{"formula": "Mn3O4 (tetragonal)", "source": "lab-measured", "magnetic order": "ferrimagnetic"}